compound, source, electron mass [m_e]
"CdSe (polaron, apparent cyclotron mass, photon energy 3.68 meV)", experimental, 0.12
"PbTe (halite, density-of-states)", experimental, 0.21